Laboratory data

Experiments find that BiSI (ferroelectric (phase II)) has a spontaneous polarisation of 7 μC/cm². Experiments find that Sn2P2S6 (phase II (monoclinic, ferroelectric), along [101], 293 K) has a spontaneous polarisation of 14 μC/cm². Experiments find that SrBi2Ta2O9 (ceramic, 298 K) has a spontaneous polarisation of 5.8 μC/cm². Experiment gives RbH2PO4 (along [001]) a spontaneous polarisation of 5.6 μC/cm². Experiments find that Ba0.75Bi8.32Ti7O27 (BiT-BBTi superlattice-structured layered perovskite, along a, 298 K) has a spontaneous polarisation of 52 μC/cm². Experiments find that LiNbO3 (R3c, lithium niobate type, maximum value) has a spontaneous polarisation of 71 μC/cm². Experiment gives NaNbO3 (saturation polarisation, at Curie temperature, 73 K) a spontaneous polarisation of 12 μC/cm². Experiments find that LuMnO3 (perovskite, approximate, E-type antiferromagnetic phase) has a spontaneous polarisation of 0.5 μC/cm².